Values from experiment

formula & method & density [g/cm³] \\
\hline
Ru2Si3 (Pbcn, orthorhombic Ru2Ge3 type, X-ray density) & experiment & 7 \\
CeSi2 & experiment & 5.5 \\
HfO2 & experiment & 10 \\
Ce3B2N4 (orthorhombic, calculated from X-ray cell) & experiment & 6.9 \\
Ca5H2(Si3O9)2(H2O)2 (riversideite) & experiment & 2.6 \\
MgAl2O4 (Fd-3m, spinel, X-ray density, from cell of artificial compound) & experiment & 3.5 \\
Lu3Al5O12 (Ia-3d, garnet, Ce-doped) & experiment & 6.6 \\
B4C (reinforcement filament or whisker, from specific gravity) & experiment & 2.5 \\
Mn3Si (high temperature form) & experiment & 6.6 \\
Al2TiO5 (orthorhombic, 298 K) & experiment & 3.7 \\
MnO2 (298 K) & experiment & 5.1 \\
ZrSiO4 (zircon, approximate value) & experiment & 4.7 \\